Reported measurements

compound	thermal conductivity (measured) [W/(m K)]
AlN (ceramic, commercial sintered substrate, reducing atmosphere)	260
BeO (ceramic, 673 K)	92.9
Nb (1200 K)	67.5
Al2O3 (ceramic, 99.5% alumina, 298 K)	37
Mo (fibre)	146.3
ZrP2O7 (ceramic, about 96% dense, 298 K)	0.95
Pt (commercially pure, annealed, 273 to 373 K)	66.1
ZnO (366 K)	25.229
NbFeSb (half-Heusler, lattice part, undoped, 298 K)	17
Al2SiO4F2 (topaz, along a, 422 K)	13.7
ZrB2 (ceramic, hot pressed, 97% dense, grain size 22 um, 2273 K)	97
Te (P3121, along c)	3.5
AlN (ceramic, 3% porosity, 0.8% oxygen, 600 K)	40
Al2O3 (ceramic, hot pressed, approximate, 298 K)	30
BN (ceramic, hexagonal, hot-pressed, perpendicular to pressing direction, 773 K)	28
ZrSiO4 (ceramic, zircon, 298 K)	8